Values from experiment

## CsBr (Pm-3m, CsCl type, Hill average of single-crystal constants, 286 K)
Measured results
Poisson's ratio: 0.26